[measured] GaAs (contact annealed at 300-350 C, reacted to PtAs2 and PtGa, with Pt): Schottky barrier for electrons = 0.86 eV
[measured] Si ((111) face, n-type, with ErSi2, 77 K): Schottky barrier for electrons = 0.28 eV